{"formula": "Si (intrinsic material, 298 K)", "source": "measured", "breakdown field [MV/cm]": 0.3}
{"formula": "SiO2 (amorphous, film, CVD from SiH4 + O2 at 450 C, contains H, less dense)", "source": "measured", "breakdown field [MV/cm]": 8}
{"formula": "Al2O3 (film, grown by anodic oxidation)", "source": "measured", "breakdown field [MV/cm]": 4}
{"formula": "TiO2 (298 K)", "source": "measured", "breakdown field [MV/cm]": 0.08}
{"formula": "GaN", "source": "measured", "breakdown field [MV/cm]": 3.4}
{"formula": "SiC (F-43m, 3C)", "source": "measured", "breakdown field [MV/cm]": 1.3}